Values from experiment

Q: What band gap has been measured for InP (F-43m, zincblende)?
A: 1.4 eV.

Task: give the experimental result for GaS (indirect, approximate one-photon absorption edge, 298 K).
Answer: band gap 2.3 eV

Task: give the experimental result for InN (approximate value, photoluminescence).
Answer: band gap 0.7 eV

Task: give the experimental result for Si (amorphous, film, amorphous silicon as used in display transistors).
Answer: band gap 1.7 eV

Q: What band gap has been measured for CeRu4P12 (filled skutterudite, NMR)?
A: 0.08 eV.

Task: give the experimental result for Fe2O3 (maghemite, n-type).
Answer: band gap 2.0 eV

Task: give the experimental result for Tm2S3 (cubic).
Answer: band gap 2.43 eV

Task: give the experimental result for KCl (Fm-3m, rock salt, mostly low-temperature values).
Answer: band gap 8.7 eV

Q: What band gap has been measured for GaN (2H, direct)?
A: 3.44 eV.

Q: What band gap has been measured for PbGeS3 (monoclinic)?
A: 2.4 eV.

Task: give the experimental result for MgO (film, approximate).
Answer: band gap 7.8 eV

Q: What band gap has been measured for FeSi (P213, B20, at low temperature, approximate)?
A: 0.05 eV.